Researchers measured Na0.048K0.002Ca0.95Al1.95Si2.05O8 (powder, primitive anorthite, natural) and found that its unit cell is a = 8.18 Å, b = 12.88 Å, c = 14.17 Å.